Values from experiment

Experiments find that CdTe (below about 450 C, largely temperature independent, for In) has a diffusion coefficient of 2e-13 cm²/s.
Experiment gives SiC (effective, slow branch, for B, 2573 K) a diffusion coefficient of 3e-11 cm²/s.
Experiment gives Si (for Mo, 1273 K) a diffusion coefficient of 2e-10 cm²/s.
Experiments find that Ag0.9595Zn0.0405 (for Ag, 1020 K) has a diffusion coefficient of 2.28e-10 cm²/s.
Experiments find that Pu (1.12 at% Mg, for Mg, 693 K) has a diffusion coefficient of 3.1e-11 cm²/s.
Experiment gives Cu0.8257Au0.1743 (intrinsic diffusivity in concentration gradient, for Au, 1133 K) a diffusion coefficient of 3e-10 cm²/s.
Experiments find that Fe (from pure Al, for Al, 1323 K) has a diffusion coefficient of 2e-08 cm²/s.
Experiment gives Fe (bcc, for C, 1173 K) a diffusion coefficient of 1.7e-06 cm²/s.
Experiment gives La0.5Sr0.5MnO3 (oxygen tracer diffusion, for O, 1073 K) a diffusion coefficient of 8e-14 cm²/s.
Experiments find that Si (film, inside grains of polysilicon, implanted As, 4.9 h diffusion, for As, 1073 K) has a diffusion coefficient of 9e-17 cm²/s.
Experiment gives Fe (γ, for Fe, 1373 K) a diffusion coefficient of 9e-12 cm²/s.
Experiments find that La0.8Sr0.2CoO3 (tracer diffusion, for O, 1173 K) has a diffusion coefficient of 4e-08 cm²/s.
Experiments find that Li0.875Ni0.8Co0.15Al0.05O2 (layered, approximate, for Li, 298 K) has a diffusion coefficient of 4e-10 cm²/s.
Experiment gives Si (p-type, doped with 8e19 cm-3 B, for Co, 973 K) a diffusion coefficient of 2.3e-06 cm²/s.
Experiments find that Si (for H, 1473 K) has a diffusion coefficient of 0.00021 cm²/s.
Experiment gives La0.8Sr0.2Mn0.2Fe0.8O3 (perovskite, tracer D*, oxygen content 3+delta, for O, 973 K) a diffusion coefficient of 1e-13 cm²/s.
Experiments find that Hg0.8Cd0.2Te (near-surface, scraped or ion-bombarded samples, for Hg, 330 K) has a diffusion coefficient of 8e-13 cm²/s.
Experiments find that Pu (chemical diffusion, 0.01 at.% Mg, for Mg, 693 K) has a diffusion coefficient of 6.1e-11 cm²/s.
Experiments find that Pd0.448Au0.283Ag0.271 (ternary interdiffusion coefficient, direct term, Ag as dependent component, for Au, 1393 K) has a diffusion coefficient of 5.03e-10 cm²/s.
Experiments find that Fe (austenite, 6 at% C, for C, 1401 K) has a diffusion coefficient of 2.65e-06 cm²/s.
Experiments find that Be (α, Au-implanted, dilute Au, for Au, along a, 1053 K) has a diffusion coefficient of 6.5e-11 cm²/s.
Experiment gives Mg3Al2(SiO4)3 (pyrope garnet, diffusion of dissolved molecular water, for H2O, 1273 K) a diffusion coefficient of 6.7e-07 cm²/s.
Experiment gives Fe (γ, for H, 1373 K) a diffusion coefficient of 0.00019 cm²/s.
Experiments find that Ti0.962Al0.038 (β, partial diffusion coefficient, for Ti, 1523 K) has a diffusion coefficient of 4.61e-09 cm²/s.